| formula | unit cell, lab-measured |
|---|---|
| Sb2O3 (valentinite, 298 K) | a = 4.91 Å, b = 12.47 Å, c = 5.42 Å |
| Na0.9Mo6O17 | a = 9.59 Å, b = 5.52 Å, c = 12.98 Å |
| FeAl2O4 (Fd-3m, spinel) | a = 8.15 Å |
| Lu4Ir7Ge6 (Im-3m, U4Re7Si6 type) | a = 8.26 Å |
| Cu2.12Zn0.82Sn1.06S4 (tetragonal) | a = 5.43 Å, c = 10.84 Å |
| SnS2 (R-3m, rhombohedral R-3m) | a = 3.64 Å, c = 53 Å |
| LaScO3 (orthorhombic perovskite, axes as printed, c longest (Pbnm-type setting)) | a = 5.68 Å, b = 5.79 Å, c = 8.09 Å |
| Ca10(PO4)6Cl2 (powder, hexagonal) | a = 9.62 Å, c = 6.79 Å |
| NaAlO2 (orthorhombic) | a = 5.37 Å, b = 5.21 Å, c = 7.07 Å |
| AuTeI | a = 7.31 Å, b = 7.62 Å, c = 7.25 Å |
| Tl2Ba2CuO6 (tetragonal 2201) | a = 3.83 Å, c = 23.24 Å |
| VN (film, fcc) | a = 4.13 Å |
| Au0.47Mn0.53 (tetragonal, 47 at.% Au, 379 K) | a = 3.23 Å |
| Pb5(SiO4)(VO4)(PO4) (apatite) | a = 9.88 Å, c = 7.33 Å |
| Sr(Ni0.33Nb0.67)O3 (hexagonal ordered perovskite, Ba(Sr0.33Ta0.67)O3 structure) | a = 5.64 Å, c = 6.9 Å |
| MgS (Fm-3m, rock-salt, 298 K) | a = 5.2 Å |
| YRu4B4 (I41/acd, LuRu4B4 type) | a = 7.45 Å, c = 14.99 Å |
| CdSb (orthorhombic) | a = 6.47 Å |
| Mg(NO3)2(H2O)6 | a = 6.61 Å, b = 12.67 Å, c = 6.21 Å |
| Au2Pb (cF24) | a = 7.93 Å |
| Cu5FeS4 (bornite (cubic, metastable)) | a = 10.94 Å |
| TiSi2 (orthorhombic) | b = 4.78 Å |
| EuBa2Cu4O8 (124) | a = 3.87 Å, b = 3.88 Å, c = 27.28 Å |
| Sr2Ge2Se5 (monoclinic) | a = 8.45 Å, b = 12.3 Å, c = 9.18 Å |